For Nb0.1Ti0.9, the gap is zero.

CoTiO3 has a 2.25 eV gap.